Table 1. Bandgap of some solids
Material	Eg (eV)
GeFe2O4	2.3
titanium digermanide	0
BaCdGeSe4	1.77
Cu2PbGeS4	1.55